Ni60Pb9S31 (cubic) by measurement -> unit cell a = 15.513 Å
TaS2 (4Hb) by measurement -> unit cell a = 3.332 Å, c = 23.62 Å
ErCoB4 (298 K) by measurement -> unit cell a = 5.869 Å, b = 11.34 Å, c = 3.353 Å
CoSO3(H2O)3 (orthorhombic) by measurement -> unit cell a = 9.53 Å, b = 5.52 Å, c = 9.41 Å
Cs2NaNdCl6 (I4/m, tetragonal distorted elpasolite, pseudocubic face-centred cell, 10 K) by measurement -> unit cell a = 10.756 Å, c = 10.904 Å
Sc5Ge3 (P63/mcm, hexagonal) by measurement -> unit cell a = 7.94 Å, c = 5.88 Å
SnTaS2 (P63/mmc, 425 K) by measurement -> unit cell a = 3.309 Å, c = 17.45 Å
Y4MgSi3O13 (P63/m, apatite) by measurement -> unit cell a = 9.298 Å, c = 6.635 Å
Pb4.62Ca5.38(VO4)6F2 (powder, apatite, annealed 10 h at 800 C, Ca/Pb partitioning not equilibrated) by measurement -> unit cell a = 9.946 Å, c = 7.198 Å
BaTiS3 (BaNiO3 type, hexagonal axes, may be orthorhombic) by measurement -> unit cell a = 6.73 Å, c = 5.829 Å
CuYPbSe3 (orthorhombic) by measurement -> unit cell a = 10.544 Å, b = 4.052 Å, c = 13.384 Å
CrAlGe (TiSi2 type, 298 K) by measurement -> unit cell a = 4.77 Å, b = 8.254 Å, c = 8.725 Å
CuGdS2 (monoclinic) by measurement -> unit cell a = 6.36 Å, b = 6.75 Å, c = 7.05 Å
FeAsS (arsenopyrite) by measurement -> unit cell a = 5.76 Å, b = 5.69 Å, c = 5.785 Å
Nd (P63/mmc, dhcp, along c) by measurement -> unit cell c = 11.797 Å
Sr10(CrO4)3(GeO4)3F2 (P63/m, apatite) by measurement -> unit cell a = 10.002 Å, c = 7.454 Å